## Ni3S4 (298 K)
Experimental results
formation enthalpy: -301.2 kJ/mol

## ZrH1.92
Experimental results
formation enthalpy: -162.7 kJ/mol

## Co3N
Experimental results
formation enthalpy: 8.1 kJ/mol

## Cr7C3 (298 K)
Experimental results
formation enthalpy: -203.98 kJ/mol

## GaSb (ZnS type, 298 K)
Experimental results
formation enthalpy: -41.7 kJ/mol

## NaClO3 (298 K)
Experimental results
formation enthalpy: -359 kJ/mol

## FeCl3 (298 K)
Experimental results
formation enthalpy: -399 kJ/mol

## RbF (cubic, 298 K)
Experimental results
formation enthalpy: -554 kJ/mol

## YH2
Experimental results
formation enthalpy: -225 kJ/mol

## BaBr2 (298 K)
Experimental results
formation enthalpy: -753.1 kJ/mol

## Na2MoO4 (298 K)
Experimental results
formation enthalpy: -1465 kJ/mol

## Al2O3 (298 K)
Experimental results
formation enthalpy: -1673.6 kJ/mol

## Mg3Al2Si3O12 (pyrope, 298.15 K)
Experimental results
formation enthalpy: -6285 kJ/mol

## Na0.96Al0.96Si2.04O6(H2O) (analcime, 298 K)
Experimental results
formation enthalpy: -3305.8 kJ/mol

## P (red, triclinic, relative to white phosphorus, 298 K)
Experimental results
formation enthalpy: -18 kJ/mol

## CdI2 (298 K)
Experimental results
formation enthalpy: -203.3 kJ/mol

## Ca3B2O6 (298 K)
Experimental results
formation enthalpy: -3424.6 kJ/mol

## CaF2 (298 K)
Experimental results
formation enthalpy: -1221 kJ/mol

## Mg3La
Experimental results
formation enthalpy: -53.6 kJ/mol

## PuC (face-centred cubic, 298 K)
Experimental results
formation enthalpy: -50.2 kJ/mol

## As2O4 (298 K)
Experimental results
formation enthalpy: -734.8 kJ/mol

## MgSO4(H2O)6 (298 K)
Experimental results
formation enthalpy: -3083 kJ/mol

## Na4SiO4 (monoclinic, 298 K)
Experimental results
formation enthalpy: -2101.2 kJ/mol

## CaMg(CO3)2 (dolomite, 298.15 K)
Experimental results
formation enthalpy: -2329.9 kJ/mol